Consider Bi₂CrO₆, which has an energy gap of around 2.05 eV. Cr₅Ru₃ has an energy gap of 0 eV. It is a metal.